Experiment gives ZrO2 (298 K) a formation enthalpy of -259 kcal/mol.
Experiments find that CdI2(NH3)2 (298 K) has a formation enthalpy of -104 kcal/mol.
Experiments find that NaI has a formation enthalpy of -69.08 kcal/mol.
Experiments find that VBr2 (P-3m1, CdI2 type, 298 K) has a formation enthalpy of -83 kcal/mol.
Experiments find that Ta2N (hexagonal close-packed, 298 K) has a formation enthalpy of -64 kcal/mol.
Experiments find that Nd2S3 (298 K) has a formation enthalpy of -284 kcal/mol.
Experiment gives NbSi2 (hexagonal) a formation enthalpy of -30 kcal/mol.
Experiments find that Cr2O3 (crystalline, 291 K) has a formation enthalpy of -273 kcal/mol.